Values from experiment

formula	work function (measured) [eV]
Ho	3.05
ZrC (apparent (Richardson) work function, fused sample)	3.8
Co (clean surface in vacuum)	5
Ta (Richardson T^2 equation)	4.07
Si (Fd-3m, diamond)	5
Ni5La (thermionic, at maximum emission current, 1200 to 1450 K)	3.47
W ((013) face)	4.34
Th	3.73
Al	4.13
Ca (photoelectric, photocathode table)	2.9
Ru (P63/mmc, hcp, 298 K)	4.71
Eu	2.6
As	5.1
ZrC	3.9
SiC (P63mc, 4H)	4.5
Nd2O3 (effective thermionic work function, 1673 K)	3.06
U	3.7
Au (average value)	4.89
V (Im-3m, bcc)	4.09
Cu2ZnSnS4 (slight residual surface contamination)	4.68
Mo2N	5.33
CeB6 (cubic hexaboride, Richardson work function, hot cathode surface)	2.59
Bi (film, evaporated, disordered state)	4.22
Ag (clean surface)	4.2
W (Im-3m, bcc, 298.15 K)	4.4
Ti	4
ThO2 (Richardson work function)	2.54
Ta ((111) face)	4
Ni ((111) face)	5.35
Au (W0 in W = W0 + alpha T, extrapolated to 0 K)	4.9
TiC	3.53
Cr (polycrystal, preferred literature value)	4.4